Laboratory data

Researchers measured SrFe6Cr6O19 (4f2 site, paramagnetic, for Fe, 870 K) and found that its quadrupole splitting is 0.37 mm/s. Researchers measured EuScO3 (for Eu, 297.6 K) and found that its quadrupole splitting is 7.2 mm/s.